Values from experiment

compound & method & density [g/cm³] \\
\hline
Bi0.9Er0.1FeO3 (ceramic, rhombohedral perovskite, X-ray density, nominal composition) & experiment & 8.29 \\
FeWO4 (ferberite, specific gravity of mineral) & experiment & 7.5 \\
KCN & experiment & 1.553 \\
K3NaFeCl6 (R-3c, rinneite) & experiment & 2.347 \\
Fe2O3 (hematite, specific gravity of mineral, rounded) & experiment & 5 \\
LiOH (298 K) & experiment & 1.5 \\
Al4C3 & experiment & 2.99 \\
Al (fcc, solid at melting point, 933 K) & experiment & 2.548 \\
Al2O3 (α (corundum)) & experiment & 3.99 \\
Ni0.951Mo0.049 (293 K) & experiment & 9.06 \\
K2Pb(SO4)2 (palmierite) & experiment & 4.33 \\
NiCl2 (hexagonal, 298 K) & experiment & 3.55 \\
Ca10(PO4)6(OH)2 (ceramic, apatite, sintered, >99.2%) & experiment & 3.16 \\
BaGa2GeSe6 (trigonal, X-ray density) & experiment & 5.201 \\
Tb3Fe5O12 (Ia-3d, garnet) & experiment & 6.55 \\
Zn3(AsO4)2(H2O)8 (C2/m, koettigite, natural crystal, some Co and Ni for Zn) & experiment & 3.33 \\